Measured properties

[measured] Pd0.99938C0.00062 (carbon in solid solution): unit cell = a = 3.89 Å
[measured] W2B (I4/mcm, powder, CuAl2 type): unit cell = a = 5.57 Å, c = 4.74 Å
[measured] SnO2 (film, tetragonal, F-doped, spray pyrolysis): unit cell = a = 4.76 Å
[measured] YIr3B2 (ErIr3B2 type): unit cell = a = 5.43 Å, b = 9.41 Å, c = 3.11 Å
[measured] V (298 K): unit cell = a = 3.03 Å
[measured] BaYb2S4 (CaFe2O4 type): unit cell = a = 11.91 Å, b = 14.33 Å, c = 3.96 Å
[measured] NaMg3Al6(BO3)3Si6O18(OH)4 (R3m, tourmaline): unit cell = a = 15.95 Å, c = 7.24 Å
[measured] GdN: unit cell = a = 5 Å
[measured] Cu2BaSnSeS3: unit cell = a = 6.43 Å, c = 16 Å
[measured] Cr2N (hcp): unit cell = a = 2.74 Å, c = 4.45 Å
[measured] PbNi0.33Nb0.67O3 (perovskite, cubic or pseudocubic cell): unit cell = a = 4.03 Å
[measured] YNi2Ge2 (CeAl2Ga2 type): unit cell = a = 4.04 Å, c = 9.76 Å
[measured] CdBiSe2I (monoclinic): unit cell = a = 13.66 Å, b = 4.19 Å, c = 10.19 Å
[measured] Na3CoF6 (cryolite type): unit cell = a = 5.49 Å, b = 5.71 Å, c = 7.9 Å
[measured] Cu3AsS4 (enargite): unit cell = a = 6.43 Å, b = 7.42 Å, c = 6.14 Å
[measured] ThCo5 (P6/mmm, CaZn5 type): unit cell = c = 4.04 Å
[measured] ZrBr (R-3m, ZrCl type, varies with stoichiometry): unit cell = c = 28.06 Å
[measured] Ti3Al (P63/mmc, DO19): unit cell = a = 5.77 Å, c = 4.64 Å
[measured] CaAl2Si3O10(H2O)3 (scolecite, orthorhombic cell): unit cell = c = 6.6 Å
[measured] FeOOH (P312, δ): unit cell = a = 2.95 Å, c = 4.53 Å
[measured] Bi0.9Nd0.1FeO3 (R3c, powder, rhombohedral R3c): unit cell = a = 5.57 Å, c = 13.8 Å
[measured] LaCrO3 (orthorhombic): unit cell = a = 5.48 Å
[measured] (NH4)2ReF6 (trigonal): unit cell = a = 6.06 Å, c = 4.77 Å
[measured] NaNbO3 (perovskite, above 640 C, 923 K): unit cell = a = 3.94 Å